Experimental results

Experiment gives Ge (diamond cubic, n-type, 45 ohm cm, 298 K) an elastic constant C44 of 66.8 GPa.

Experiment gives PbMoO4 (293 K) an elastic constant C44 of 26.4 GPa.

Experiment gives LiF (280 K) an elastic constant C44 of 63.1 GPa.

Experiments find that SnTe (Fm-3m, rock salt, 300 K) has an elastic constant C44 of 11.33 GPa.